{"formula": "Sb2Te3 (300 K)", "source": "measured", "hole mobility [cm²/(V s)]": 270}
{"formula": "GaSb (300 K)", "source": "measured", "hole mobility [cm²/(V s)]": 1624}
{"formula": "Ba7.83Ga15.81Sn30.36 (I-43m, 6.3e+19 carriers per cm³, type-VIII clathrate, p-type, Ga flux, Hall, 300 K)", "source": "measured", "hole mobility [cm²/(V s)]": 13.54}
{"formula": "InP (F-43m, zincblende, approximate, doping below 1e15 cm-3, 77 K)", "source": "measured", "hole mobility [cm²/(V s)]": 1000}